composition	superconducting temperature (measured) [K]
YBa2Cu3O6.87 (ceramic, orthorhombic, onset of transition)	93
LaOs4Sb12	0.74
Nb0.83Sb0.17 (Pm-3n, A15)	2
Ti70Nb30 (β (bcc))	6.8
LaOs2 (Laves phase)	8.9
TlBa2Ca2Cu3O9 (1223, ideal formula)	110
Bi2CaSr2Cu2O8 (oxygen excess)	90
Bi2Sr2CaCu2O8.06 (ceramic, Bi-2212)	82